Laboratory data

Y (9R, to dhcp) by measurement -> transition pressure 26 GPa
P (Pm-3m, simple cubic (P-III), to incommensurately modulated P-IV) by measurement -> transition pressure 107 GPa
FeSe0.57Te0.43 (onset of structural transition) by measurement -> transition pressure 3 GPa
LuH3 (hexagonal (hcp metal sublattice), to fcc metal sublattice) by measurement -> transition pressure 12 GPa
B4.3C (to structure with more ordered polar C atoms) by measurement -> transition pressure 33.2 GPa
PbF2 (Pnma, orthorhombic Pnam, to isosymmetric Pnam phase, Pb coordination 10) by measurement -> transition pressure 9.8 GPa
Bi (Bi-II, to Bi-III, incommensurate) by measurement -> transition pressure 2.8 GPa
Yb (fcc, to bcc, approximate) by measurement -> transition pressure 4 GPa